Experimental results

TlCl (cubic) | experimental | electronic permittivity 4.76
SiC (6H, from analysis of published optical data, in the basal plane, 298 K) | experimental | electronic permittivity 6.52
GaP0.06As0.94 (n below 1e16 cm-3, 300 K) | experimental | electronic permittivity 10.76
InN (P63mc, wurtzite, averaged over three Cartesian directions) | experimental | electronic permittivity 8.4
Pb0.50Sn0.50Te (Fm-3m, 4.5e+20 carriers per cm³, NaCl type, p-type, Drude fit, 300 K) | experimental | electronic permittivity 39.3
RbCl (square of refractive index, labelled sodium D line) | experimental | electronic permittivity 2.19
TlCl | experimental | electronic permittivity 5.19
GaP (F-43m, zincblende) | experimental | electronic permittivity 9.075
NaAlSi2O6(H2O) (analcime, at optical frequencies, natural mineral) | experimental | electronic permittivity 2.21
RbBr (square of refractive index) | experimental | electronic permittivity 2.34
BeO (P63mc, wurtzite, along c) | experimental | electronic permittivity 2.99
GaAs | experimental | electronic permittivity 11
Ge (Fd-3m, diamond) | experimental | electronic permittivity 15.9
Pb0.63Sn0.37Te (Fm-3m, 2.3e+20 carriers per cm³, NaCl type, p-type, Drude fit, 77 K) | experimental | electronic permittivity 34.7
LaB6 (interband contribution separated from conduction electrons) | experimental | electronic permittivity 4.6
GeTe (295 K) | experimental | electronic permittivity 36
AgBr (Fm-3m) | experimental | electronic permittivity 4.6
InP (300 K) | experimental | electronic permittivity 9.6
LiF (Fm-3m, rock-salt, square of optical refractive index) | experimental | electronic permittivity 1.92
HgIn2Te4 (I-42m, defect stannite, along c, 300 K) | experimental | electronic permittivity 8.53
Ga2O3 (C2/m, β) | experimental | electronic permittivity 3.57
NaCl | experimental | electronic permittivity 2.3
InP (cubic) | experimental | electronic permittivity 9.5
CaWO4 (I41/a, scheelite, along c) | experimental | electronic permittivity 3.75
Rb6C60 (film, zero-energy limit from electron energy loss) | experimental | electronic permittivity 7.1
CdSe (P63mc, wurtzite, along c) | experimental | electronic permittivity 5.96
Bi2Te3 (in the basal plane) | experimental | electronic permittivity 85
GaSb (F-43m) | experimental | electronic permittivity 15.2
Ho2O3 (film, optical-region permittivity, evaporated thin film, amorphous or polycrystalline) | experimental | electronic permittivity 3.56
NaBr (square of refractive index, labelled sodium D line) | experimental | electronic permittivity 2.62
InAs (ZnS structure, 4 K) | experimental | electronic permittivity 12.3
TlI (square of refractive index, labelled sodium D line) | experimental | electronic permittivity 7.7